composition, source, density [g/cm³]
Hg2I2 (298 K), lab-measured, 7.7
"Dy2SiO4Se (orthorhombic, calculated from lattice parameters)", lab-measured, 7.25
FeI2, lab-measured, 5.31
V (298 K), lab-measured, 5.98
Na2S (293 K), lab-measured, 1.856
"LaFeO3 (Pnma, powder, orthorhombic perovskite, Pbnm)", lab-measured, 6.705
Na2B4O7(H2O)10 (borax), lab-measured, 1.71
DySnSe2 (orthorhombic), lab-measured, 7.02
TiN (theoretical density), lab-measured, 5.4
"Ni (specific gravity relative to water, 293 K)", lab-measured, 8.9
"Na5GaO4 (Pbca, orthorhombic)", lab-measured, 3.04
"FeCO3 (siderite, natural mineral, specific gravity)", lab-measured, 3.85